Laboratory data

Experiments find that Hf0.5Zr0.5O2 (film, 10.3 nm thick, TaN electrodes) has a breakdown field of 3.35 MV/cm.
Experiment gives Si (at doping of 10^17 cm-3, 298 K) a breakdown field of 0.6 MV/cm.
Experiment gives SrBi2Ta2O9 (film, approximate, typical thickness 25 nm) a breakdown field of 2 MV/cm.
Experiments find that SrTiO3 (0.046 cm thick, 298 K) has a breakdown field of 0.41 MV/cm.
Experiments find that La2O3 (film) has a breakdown field of 3.2 MV/cm.
Experiments find that Gd2O3 (film, at 5 mA/cm2, high-temperature MBE film on n-GaN) has a breakdown field of 0.1 MV/cm.
Experiment gives GaN (critical field) a breakdown field of 3.5 MV/cm.
Experiments find that SiO2 (amorphous, fused quartz, approximate value, 298 K) has a breakdown field of 10 MV/cm.